Experimental results

| compound | hole mass [m_e], experimental |
|---|---|
| CuInSe2 (light holes) | 0.092 |